Reported measurements

Nb50Ni40Fe10 (amorphous, at 10.4 kOe, not corrected for magnetic clusters) | lab-measured | Curie-Weiss temperature -79 K
CoSO4 (Pnma, β) | lab-measured | Curie-Weiss temperature -24 K
NiS2 (Pa-3, vaesite, fit to data up to about 1000 K) | lab-measured | Curie-Weiss temperature -1500 K
SmRh4B4 (CeCo4B4 type) | lab-measured | Curie-Weiss temperature -1.93 K
ErNiGe2 (Cmcm, CeNiSi2 type) | lab-measured | Curie-Weiss temperature -2 K
Rb2CrCl4 (orthorhombically distorted K2NiF4 type) | lab-measured | Curie-Weiss temperature 92 K
FeBr2 (P-3m1, CdI2 type, along c) | lab-measured | Curie-Weiss temperature 3.5 K
PrOs4As12 (Im-3, filled skutterudite) | lab-measured | Curie-Weiss temperature -26 K